Values from experiment

Al (fcc, 573 K) by measurement -> resistivity 5.81 μΩ cm
YBa2Cu3O7 (film, approximate, c-axis oriented 1-2 um laser-ablated film on sapphire with reacted interface layer, in the basal plane, 298 K) by measurement -> resistivity 500 μΩ cm
Ti (polycrystal, hexagonal, 273 K) by measurement -> resistivity 42 μΩ cm
Cu (conductivity, zero frequency, 298 K) by measurement -> resistivity 1.72 μΩ cm